Measured properties

Experiments find that Fe (Im-3m, bcc, to hcp, at low temperature, approximate) has a transition pressure of 140 kbar.
Experiment gives Cs (Fm-3m, fcc (Cs II), to fcc (Cs III), isostructural) a transition pressure of 42.5 kbar.